Values from experiment

By experiment, one obtains for Nb0.25Ti0.7Ta0.05 a superconducting temperature of 9.8 K.
By experiment, one obtains for GdBa2Cu3O7 (oxygen content nominal) a superconducting temperature of 86 K.